Reported measurements

composition	density (measured) [g/cm³]
ErSBr (Pmmn, FeOCl type)	5.4
Pd12Ga4.5As2.5 (hexagonal, calculated from lattice parameters)	10